Reported measurements

[experimental] AlN (P63mc, wurtzite): elastic constant C13 = 99 GPa